Values from experiment

As measured, Ti (very pure) is found to have a Vickers hardness of 60 kgf/mm².

As measured, TiSi2 (approximate) is found to have a Vickers hardness of 850 kgf/mm².

Re (annealed, HV 10) was studied experimentally, and its Vickers hardness equals 250 kgf/mm².

Ag0.987Mg0.013 (polycrystal, 0.3 wt% Mg solid solution, annealed 2 h at 800 C in hydrogen or nitrogen, approximate) was studied experimentally, and its Vickers hardness equals 35 kgf/mm².

Mg (polycrystal, microhardness, conventionally sintered, extruded 20.25:1 at 250 C) was studied experimentally, and its Vickers hardness equals 37 kgf/mm².

Fe0.571Mn0.267Si0.112Cr0.050 (austenite) was studied experimentally, and its Vickers hardness equals 200 kgf/mm².

As measured, Fe0.737Al0.097Si0.166 is found to have a Vickers hardness of 480 kgf/mm².

C (diamond) was studied experimentally, and its Vickers hardness equals 10000 kgf/mm².

Mo (polycrystal, commercial-purity tube 1.6 mm wall, vacuum annealed 1400 C 1 h) was studied experimentally, and its Vickers hardness equals 178 kgf/mm².

As measured, W is found to have a Vickers hardness of 300 kgf/mm².

As measured, Y2O3 is found to have a Vickers hardness of 700 kgf/mm².

As measured, Fe (polycrystal, soft (annealed) state) is found to have a Vickers hardness of 100 kgf/mm².